Laboratory data

MgO (300 K) | experimental | elastic constant C11 299 GPa
Nb0.832Mo0.168 (Im-3m, bcc, 300 K) | experimental | elastic constant C11 271 GPa
NaBr (298 K) | experimental | elastic constant C11 40.37 GPa
MgSiO3 (enstatite (orthorhombic)) | experimental | elastic constant C11 225 GPa
CdF2 (cubic) | experimental | elastic constant C11 184 GPa
Ni (magnetically saturated) | experimental | elastic constant C11 250 GPa
Re (P63/mmc, hcp, 298 K) | experimental | elastic constant C11 612.6 GPa
Gd3Ga5O12 (Ia-3d, garnet) | experimental | elastic constant C11 287 GPa